Laboratory data

ZnO (in the basal plane) | experimental | static permittivity 7.61
ZnO (P63mc, wurtzite) | experimental | static permittivity 8.6
Ca(Yb0.5Nb0.5)O3 (ceramic, microwave frequency) | experimental | static permittivity 30
Sr(Bi0.95Nd0.05)8Ti7O27 (ceramic, microwave frequency) | experimental | static permittivity 87
KH2PO4 (at 1 kHz, along c, 298 K) | experimental | static permittivity 20.7
SiO2 (quartz, crystalline, 300 K) | experimental | static permittivity 4.6
KBr (powder, at 63 MHz, powder value converted to compact solid, 291 K) | experimental | static permittivity 4.7
NH4H2PO4 (small AC field, antiferroelectric, along c, 298 K) | experimental | static permittivity 15.5
BaNb2O6 (ceramic, hexagonal, at microwave frequency) | experimental | static permittivity 42
Si3N4 (film, RF sputtered film) | experimental | static permittivity 6.8
SiO2 (amorphous, approximate value) | experimental | static permittivity 4.1
K0.43Na0.57NbO3 (ceramic, with KCN sintering additive, ceramic about 95% dense) | experimental | static permittivity 294
MgO | experimental | static permittivity 9.05
SiO2 (amorphous, film, sputtered) | experimental | static permittivity 4
SrTiO3 (low electric field, approximate value, 298 K) | experimental | static permittivity 300
PbZr0.5Ti0.5O3 (film, tetragonal perovskite, at 1 kHz, polycrystalline (111)-preferred film) | experimental | static permittivity 635
SnSe2 (in the basal plane) | experimental | static permittivity 23.2
BiNbO4 (ceramic, at 4.8 GHz) | experimental | static permittivity 41.5
BaTiO3 (ceramic, poled, K1 perpendicular to poling axis, in the basal plane, 298 K) | experimental | static permittivity 1596
ZrO2 (tetragonal, average over directions) | experimental | static permittivity 39.8
CaNdAlO4 (I4/mmm, K2NiF4 type, at 1 MHz) | experimental | static permittivity 20
K2Mo3O10 (ceramic, microwave frequency, sintered at 520 °C) | experimental | static permittivity 5.6
ZnSe (zincblende, unclamped) | experimental | static permittivity 9.1
H2O (polycrystal, ice, from Curie-Weiss fit to data, 233 K) | experimental | static permittivity 102